Experimental results

Q: What band gap has been measured for PbSe (Fm-3m, NaCl type, conduction minimum at L, 300 K)?
A: 0.26 eV.